Experiments find that SnBr4 has a heat of fusion of 11.3 kJ/mol. Experiment gives In a heat of fusion of 3.281 kJ/mol. Experiments find that Na2CO3 has a heat of fusion of 29.8 kJ/mol. Experiments find that NbO2 has a heat of fusion of 92 kJ/mol. Experiment gives Sn a heat of fusion of 7.113 kJ/mol. Experiment gives Na2WO4 a heat of fusion of 23.799 kJ/mol. Experiments find that AlBr3 has a heat of fusion of 11.25 kJ/mol. Experiment gives Al (fcc) a heat of fusion of 10.45 kJ/mol. Experiment gives Sn (β) a heat of fusion of 7.195 kJ/mol. Experiments find that OsO4 has a heat of fusion of 14.3 kJ/mol. Experiment gives Ni a heat of fusion of 17.9 kJ/mol. Experiment gives Ar (solid, at 69 kPa) a heat of fusion of 1.18 kJ/mol.